Laboratory data

compound	Néel temperature (measured) [K]
Sr2IrO4 (canted antiferromagnet with weak ferromagnetism)	240
KNiF3	254
Pr0.95Mn1.05O3 (powder)	84
NdVO3 (distorted perovskite, V sublattice)	132
MnCl2 (upper of two transitions, AFMI to paramagnetic)	2
CeRhSi3 (BaNiSn3 type)	1.6
ZnFe2O4 (Fd-3m, spinel)	9.5
NdB6	8.6
YVO3 (perovskite, onset of C-type order; changes to G-type at 77 K)	115
CeCoGe3 (I4mm, tetragonal, first of three successive transitions)	21
La0.5Ca0.5MnO3 (approximate, on cooling, ferromagnetic to charge-ordered antiferromagnetic; 180 K on warming)	150
FeNbO4 (P2/c, monoclinic)	37